Experimental results

GdFe2 (Fd-3m, polycrystal, MgCu2 type, single Fe site, easy direction [100], for Fe, 80 K) by measurement -> hyperfine field 225.6 kOe
Fe4N (face-centre Fe_B site, first of two subsites, for Fe, 298 K) by measurement -> hyperfine field 215.5 kOe
FeOOH (powder, goethite, mineral in coal, gamma-irradiated 284 Gy, for Fe, 90 K) by measurement -> hyperfine field 482.5 kOe
Rh2MnSn (Fm-3m, L2_1 Heusler, Sn site, for Sn, 300 K) by measurement -> hyperfine field 17.4 kOe
CsFeF3 (site with smaller quadrupole splitting, for Fe, 4.2 K) by measurement -> hyperfine field 274 kOe
MnF2 (approximate value, T near 0 K, for F, 0 K) by measurement -> hyperfine field 40 kOe
Fe(OH)3 (site 2 of two about equally occupied sites, for Fe, 4.2 K) by measurement -> hyperfine field 437 kOe
Mn4Sn (approximate, saturation at low temperature, field sign negative, for Sn) by measurement -> hyperfine field 45 kOe